Values from experiment

formula	standard entropy (experimental) [J/(mol K)]
NiS (trigonal, 298 K)	53
MoBr3 (298 K)	163
SiO2 (alpha, 298 K)	41.84
I2 (298 K)	116.7
S (orthorhombic, 298 K)	31.88
CuCl2 (crII, 298.15 K)	108.07
AuCl3 (298 K)	148.11
Ag2S (orthorhombic, 298 K)	140.01
As (α, 298 K)	35.1
Co(OH)2 (pink form, precipitated, 298 K)	79
LiH (298.15 K)	20.08
As2O5 (298 K)	105.5
Mg2SiO4 (Imma, wadsleyite, 298 K)	86.4
NiAs (298.15 K)	45.4
Au (Fm-3m, fcc, 298 K)	47.488
Cs (298 K)	84.3
Li2SiO3 (298 K)	79.8
AlF3(H2O)3 (298 K)	209
Ga2Te3 (F-43m, zincblende, 298 K)	213.4
Cu2S	121.9
CuS (298 K)	66.6
CaBr2 (orthorhombic)	134
CsClO4 (orthorhombic)	175
CoSi2 (298 K)	64
U4O9 (cubic, 298 K)	334.1
KBH4 (F-43m, cubic, 298 K)	106.6
Se (trigonal, 298 K)	42.7
FeCr2S4 (daubreelite, 298.15 K)	207.1
CuCN (298 K)	90
Cr23C6 (from free-energy function at 298.15 K, 298.15 K)	610
Mg3Si4O10(OH)2 (298 K)	260.83
AgF (cubic, 298 K)	84